Measured properties

As measured, Na0.76Ca0.24Al1.24Si2.76O8 (plagioclase, at optical frequencies, natural sample) is found to have an electronic permittivity of 2.39. As measured, SrTiO3 (from refractive index squared) is found to have an electronic permittivity of 6.1. As measured, Ga0.15In0.85Sb (polycrystal, 300 K) is found to have an electronic permittivity of 15.7. As measured, SiC (P63mc, 6H, index squared extrapolated to zero photon energy, along c) is found to have an electronic permittivity of 6.7.